Experimental results

formula & method & thermal conductivity [W/(m K)] \\
\hline
Ta (fiber, 298 K) & experiment & 55 \\
Ni (99.9% pure, 873 K) & experiment & 55 \\
Zn (P63/mmc, hcp, 300 K) & experiment & 116 \\
W (100 K) & experiment & 210 \\
Al2O3 (corundum, along c, 298 K) & experiment & 35 \\
InAs (298 K) & experiment & 23 \\
CaCO3 (R-3c, calcite, in the basal plane, 298 K) & experiment & 4.2 \\
MgO (ceramic, 3-7% porosity, 1273 K) & experiment & 6.8 \\
(Hf0.314Zr0.314Ce0.314Y0.029Gd0.029)O2 & experiment & 1.7 \\
BaTiO3 (bulk) & experiment & 2.6 \\
C (graphite, pyrolytic, in the basal plane, 1000 K) & experiment & 530 \\
Fe (99.92% pure, 1073.15 K) & experiment & 29 \\